{"formula": "FeCoNiAl0.2Si0.2 (as-cast, arc-melted)", "source": "measured", "resistivity [μΩ cm]": 69.5}
{"formula": "NbTe4 (298 K)", "source": "measured", "resistivity [μΩ cm]": 120}
{"formula": "Pt0.8049Ru0.1765Ir0.0186", "source": "measured", "resistivity [μΩ cm]": 44}
{"formula": "Ta0.985O0.015 (oxygen in solution in Ta, from smoothed data, 273 K)", "source": "measured", "resistivity [μΩ cm]": 22.6}